Reported measurements

[experimental] CrSb (P63/mmc, NiAs type): unit cell = a = 4.11 Å, c = 5.44 Å
[experimental] BaO: unit cell = a = 5.52 Å
[experimental] TiC (Fm-3m, fcc (rock-salt)): unit cell = a = 4.33 Å
[experimental] BaRuO3 (P63/mmc, 6H perovskite): unit cell = a = 5.71 Å, c = 14.05 Å
[experimental] Al2O3 (ι, orthorhombic): unit cell = b = 7.78 Å
[experimental] Ca4Na6(SO4)6F2 (P63/m, apatite): unit cell = a = 9.52 Å
[experimental] Al68Cu7Fe17Si8 (Im-3, powder, 1/1-1/1-1/1 approximant): unit cell = a = 12.48 Å
[experimental] Cd44Al88Si104O384(H2O)233 (Fd-3, zeolite X, hydrated): unit cell = a = 24.8 Å
[experimental] TiC (cubic): unit cell = a = 4.32 Å
[experimental] Ag4Cu2Pb18As12S39 (lengenbachite): unit cell = a = 35.13 Å, b = 11.52 Å, c = 36.9 Å
[experimental] SmCo2B2 (I4/mmm, 298 K): unit cell = a = 3.58 Å
[experimental] Tl(NH4)CdMn(SO4)3 (P213, powder, langbeinite): unit cell = a = 10.28 Å